Table 2. Band gap of some solids
Material	$E_g$ (eV)
GaS	2.5
Sr2ZnSn2OS6	3.52
Cs2Ag2SnS4	2.72
SrEr2S4	3.54